Experimental results

Cu2O (film, cubic, direct allowed, sputtered nanocrystalline film, Tauc plot) | measured | optical gap 2.4 eV